- Ca6Al2(OH)12(SO4)3(H2O)26 (P31c, ettringite): unit cell (experimental) a = 11.229 Å, c = 21.478 Å
- LiI (Fm-3m, rock-salt): unit cell (experimental) a = 6.031 Å